Reported measurements

Experiment gives Cs2BaFe(CN)6(H2O)2 a monoclinic angle β of 78.56 °.

Experiment gives Hg4SiSe6 (monoclinic) a monoclinic angle β of 109.61 °.

Experiments find that RhAs2 (arsenopyrite, 298 K) has a monoclinic angle β of 114.33 °.

Experiment gives Ag2Cu6Pb25Bi26S68 (neyite) a monoclinic angle β of 108.8 °.

Experiments find that AgVO3 (β) has a monoclinic angle β of 104.44 °.

Experiment gives Ca0.607Mg0.764Fe0.453Al0.273Ti0.081Cr0.036Si1.786O6 (augite) a monoclinic angle β of 106.8 °.

Experiments find that K3Dy(PO4)2 (296 K) has a monoclinic angle β of 90.866 °.

Experiments find that (NH4)5P3O10(H2O)2 has a monoclinic angle β of 98.61 °.

Experiment gives Pd9Te4 (monoclinic) a monoclinic angle β of 91.97 °.

Experiments find that Na3BP2O8 (monoclinic) has a monoclinic angle β of 92.492 °.

Experiment gives Li3AlF6 (β (β-Li3VF6 type)) a monoclinic angle β of 94.1 °.

Experiments find that Al(NO3)3(H2O)9 has a monoclinic angle β of 95.5 °.

Experiment gives Pb5Bi6Se14 (powder, monoclinic) a monoclinic angle β of 97.34 °.

Experiments find that Ho(PO3)3 (monoclinic C-form, Ic setting) has a monoclinic angle β of 97.08 °.

Experiments find that BaCdGaF7 (BaMnGaF7 type) has a monoclinic angle β of 91.55 °.

Experiments find that Gd3(BO3)2F3 (powder, synthesised at ambient pressure) has a monoclinic angle β of 97.404 °.